Reported measurements

Experiments find that Mn0.6Zn0.1Fe2.1O4 (Fd-3m, spinel, along [100]) has a saturation magnetostriction of -14 10⁻⁶. Experiment gives Co0.6Fe0.4 (polycrystal, slow-cooled) a saturation magnetostriction of 70 10⁻⁶. Experiment gives NiFe2O4 (Ni ferrite) a saturation magnetostriction of -27 10⁻⁶. Experiments find that CoFe2O4 (ceramic, non-oriented, slip cast, after magnetic-field annealing) has a saturation magnetostriction of -240 10⁻⁶. Experiments find that MnFe2O4 (along [100], 300 K) has a saturation magnetostriction of -25 10⁻⁶. Experiments find that Eu3Fe5O12 (Ia-3d, garnet, along [111], 78 K) has a saturation magnetostriction of 9.7 10⁻⁶. Experiment gives Y1.2Lu0.5Sm0.4Ca0.9Ge0.9Fe4.1O12 (Ia-3d, film, garnet, along [111]) a saturation magnetostriction of -1.9 10⁻⁶. Experiments find that Fe (Im-3m, bcc, along [111], 298 K) has a saturation magnetostriction of -23 10⁻⁶. Experiment gives Co75Si15B10 (amorphous, 298 K) a saturation magnetostriction of -3.5 10⁻⁶. Experiments find that Co72Fe3P16B6Al3 (amorphous) has a saturation magnetostriction of 0 10⁻⁶. Experiment gives Ni0.720Fe0.280 (73 wt% Ni, annealed, along [111]) a saturation magnetostriction of 7 10⁻⁶. Experiment gives Fe80Ga12.5Al7.5 (polycrystal, <001>-textured rod, along rod axis, maximum value, grown at 22.5 mm/h) a saturation magnetostriction of 239 10⁻⁶. Experiment gives Fe83Ga17 (polycrystal, as-cast) a saturation magnetostriction of 73 10⁻⁶. Experiments find that Fe (Im-3m, bcc, bulk, along [100]) has a saturation magnetostriction of 20 10⁻⁶. Experiments find that Tb3Fe5O12 (garnet, along [100], 298 K) has a saturation magnetostriction of -3.3 10⁻⁶. Experiment gives Co0.5Fe0.5 (along [100]) a saturation magnetostriction of 119.3 10⁻⁶.